Laboratory data

## Nd (hexagonal ABAC, 293 K)
Experimental results
unit cell: a = 3.658 Å, c = 11.802 Å

## PbU2S5 (monoclinic)
Experimental results
unit cell: a = 8.238 Å, b = 7.443 Å, c = 11.724 Å

## PbSnS2 (germanium sulfide type)
Experimental results
unit cell: a = 4.266 Å, b = 11.419 Å, c = 4.09 Å

## Ni31Si12 (P321, hexagonal)
Experimental results
unit cell: a = 6.671 Å, c = 12.288 Å